Values from experiment

In the laboratory, C (monolayer, graphene, epitaxial monolayer on SiC, substrate-induced gap) shows a band gap of 0.3 eV.
In the laboratory, CuInSe2 (bulk) shows a band gap of 1.0 eV.
In the laboratory, Ga2O3 (C2/m, β, indirect, mean of Mg-doped and undoped substrates, unpolarized transmittance, 298 K) shows a band gap of 4.4 eV.
In the laboratory, Si (extrapolated to 0 K, Varshni fit, 0 K) shows a band gap of 1.2 eV.
In the laboratory, NaF shows a band gap of 11.9 eV.
In the laboratory, ZnTe (cubic (-43m)) shows a band gap of 2.3 eV.
According to lab measurements, CdSe (direct) has a band gap of 1.7 eV.
In the laboratory, CsPbBr2Cl (polycrystal) shows a band gap of 2.6 eV.
In the laboratory, GaN (P63mc, wurtzite, bulk material) shows a band gap of 3.4 eV.
According to lab measurements, ZrO2 (film, crystalline anodic oxide on Zr) has a band gap of 5.0 eV.
According to lab measurements, Sm2PbSe4 (α, cubic) has a band gap of 1.4 eV.
According to lab measurements, GaAs (F-43m, zincblende, at the Gamma point) has a band gap of 1.4 eV.
In the laboratory, ZnS (α, direct, 300 K) shows a band gap of 3.8 eV.
According to lab measurements, (GaAs)0.96(ZnSe)0.04 (film, p-type, near-surface layer of graded epitaxial film) has a band gap of 1.4 eV.
According to lab measurements, GaP (indirect, p-type) has a band gap of 2.3 eV.
According to lab measurements, BaCuTeF (P4/nmm, film, epitaxial film, weak absorption, 298 K) has a band gap of 2.3 eV.
In the laboratory, BaSi2 (approximate value) shows a band gap of 1.3 eV.
According to lab measurements, Ag2S (Im-3m, β, argentite) has a band gap of 0.3 eV.
According to lab measurements, RbCl has a band gap of 8.2 eV.
According to lab measurements, Os2Si3 has a band gap of 2.3 eV.
According to lab measurements, SiO2 (298 K) has a band gap of 9.1 eV.
According to lab measurements, ZnGeP2 (I-42d, chalcopyrite, pseudodirect, 298 K) has a band gap of 2.0 eV.
In the laboratory, GaP (indirect, extrapolated to 0 K, exciton absorption subtracted, optical absorption, 0 K) shows a band gap of 2.3 eV.
In the laboratory, Cr2O3 (R-3c, eskolaite) shows a band gap of 3.5 eV.